PbBr2 | experimental | cohesive energy 2.4 eV per atom
I (atomisation enthalpy at 298.15 K, 298 K) | experimental | cohesive energy 1.107 eV per atom